Laboratory data

## NaAlSi2O6 (jadeite, 298 K)
Measured results
elastic constant C11: 274 GPa

## ZrC (Fm-3m, rock salt)
Measured results
elastic constant C11: 472 GPa

## CsAl(SO4)2(H2O)12
Measured results
elastic constant C11: 31.18 GPa

## V2O3 (high-temperature metallic phase, 273 K)
Measured results
elastic constant C11: 256 GPa

## AgCl (cerargyrite, 298 K)
Measured results
elastic constant C11: 60.1 GPa

## Rh (Fm-3m, fcc, 300 K)
Measured results
elastic constant C11: 413 GPa

## FeS2 (cubic)
Measured results
elastic constant C11: 381.8 GPa

## Be (hexagonal, adiabatic, 298 K)
Measured results
elastic constant C11: 292 GPa

## HfN (cubic)
Measured results
elastic constant C11: 679 GPa

## Pb (293 K)
Measured results
elastic constant C11: 48.3 GPa

## Ca3Rh4Sn13 (200 K)
Measured results
elastic constant C11: 139.1 GPa

## Ta (Im-3m, bcc, 300 K)
Measured results
elastic constant C11: 266.8 GPa

## Ag0.9164In0.0836 (298 K)
Measured results
elastic constant C11: 116.6 GPa

## Fe (cubic, 298 K)
Measured results
elastic constant C11: 226 GPa

## MgAl2O4 (spinel, 1000 K)
Measured results
elastic constant C11: 266 GPa

## KBr
Measured results
elastic constant C11: 35.1 GPa